Measured properties

composition	Grüneisen parameter (measured)
W (derived from expansion, compressibility and heat capacity)	1.62
Rb	1.67